Experimental results

Experiments find that FeH (298 K) has a pressure derivative of the bulk modulus of 5.31. Experiment gives Mn a pressure derivative of the bulk modulus of 6.6. Experiment gives Fe3S (I-4, tetragonal, Cr3P type, isothermal, fitted with K = 170 GPa, 300 K) a pressure derivative of the bulk modulus of 2.6. Experiment gives C (fcc C60) a pressure derivative of the bulk modulus of 11.5. Experiment gives MgO (isothermal, 298 K) a pressure derivative of the bulk modulus of 4.54. Experiment gives MgO (Fm-3m, periclase, adiabatic modulus, at about the Debye temperature) a pressure derivative of the bulk modulus of 4.3. Experiments find that Pd has a pressure derivative of the bulk modulus of 6.4. Experiment gives Fe (P63/mmc, hcp (ε), third-order Birch-Murnaghan fit, high-pressure phase extrapolated to zero pressure, 298 K) a pressure derivative of the bulk modulus of 5.6. Experiment gives La a pressure derivative of the bulk modulus of 3.9. Experiments find that AlN (P63mc, wurtzite) has a pressure derivative of the bulk modulus of 6.3. Experiments find that PbF2 (Pnma, cotunnite type) has a pressure derivative of the bulk modulus of 7. Experiment gives Cr2O3 a pressure derivative of the bulk modulus of 2. Experiments find that H2O (ice VII/VIII, Birch-Murnaghan, extrapolated to zero pressure, 300 K) has a pressure derivative of the bulk modulus of 4.7. Experiment gives CaSe a pressure derivative of the bulk modulus of 4.2. Experiments find that KCl (6-coordinate) has a pressure derivative of the bulk modulus of 5.4. Experiments find that MgO (isothermal, 300 K) has a pressure derivative of the bulk modulus of 4.22. Experiments find that Au0.9705Ni0.0295 (296.5 K) has a pressure derivative of the bulk modulus of 6.36. Experiment gives SiO2 (amorphous, fused silica, 298 K) a pressure derivative of the bulk modulus of -5.9. Experiment gives InN (P63mc, wurtzite) a pressure derivative of the bulk modulus of 4.07. Experiment gives FeTiO3 (R-3, ilmenite) a pressure derivative of the bulk modulus of 8. Experiments find that Ba has a pressure derivative of the bulk modulus of 2.1. Experiments find that GeO2 (crystalline polymorph not identified) has a pressure derivative of the bulk modulus of 6.1. Experiment gives AgI (P63mc, B4, 395 K) a pressure derivative of the bulk modulus of -2. Experiments find that Au (298 K) has a pressure derivative of the bulk modulus of 5.2. Experiments find that CaGeO3 has a pressure derivative of the bulk modulus of 6.1. Experiment gives NH4Br (solid) a pressure derivative of the bulk modulus of 4.7. Experiment gives CaMgSi2O6 (C2/c, diopside, isothermal) a pressure derivative of the bulk modulus of 4.8. Experiment gives Al (isothermal modulus, 223 K) a pressure derivative of the bulk modulus of 4.913. Experiments find that Mg2SiO4 (β-phase (wadsleyite)) has a pressure derivative of the bulk modulus of 4.3. Experiments find that BeO (P63mc, polycrystal, bromellite, isothermal modulus, 298 K) has a pressure derivative of the bulk modulus of 5.5. Experiments find that SrTiO3 (powder, tausonite) has a pressure derivative of the bulk modulus of 4.4. Experiment gives Fe3Al (isothermal, 298 K) a pressure derivative of the bulk modulus of 4.6.